Laboratory data

compound	Schottky barrier for electrons (experimental) [eV]
Si ((111) face, n-type, unreconstructed (1x1)i interface, with Ag)	0.7
Si (n-type Si, with FeSi2)	0.67